Reported measurements

MnS (Fm-3m, alabandite) | lab-measured | unit cell a = 5.22 Å
BaC2 (tI6) | lab-measured | unit cell a = 4.41 Å